composition	density (experimental) [g/cm³]
CaMg0.7Fe0.3(SiO3)2 (salite (monoclinic pyroxene), printed as specific gravity)	3.3
Ba(Pb0.8Tl0.2)3 (P63/mmc, powder, X-ray density)	9.55